Q: What standard entropy has been measured for UOCl2 (298.15 K)?
A: 138.32 J/(mol K).

Task: give the experimental result for U3Si2 (298 K).
Answer: standard entropy 197.6 J/(mol K)

Q: What standard entropy has been measured for Pb (cubic, 298 K)?
A: 64.81 J/(mol K).

Task: give the experimental result for MnSO4 (orthorhombic, 298 K).
Answer: standard entropy 112 J/(mol K)

Task: give the experimental result for Dy(OH)3 (amorphous).
Answer: standard entropy 151 J/(mol K)

Task: give the experimental result for La2Te3 (cubic, 298 K).
Answer: standard entropy 231.7 J/(mol K)

Q: What standard entropy has been measured for RbCl (298 K)?
A: 95.9 J/(mol K).

Task: give the experimental result for CdSb.
Answer: standard entropy 92.88 J/(mol K)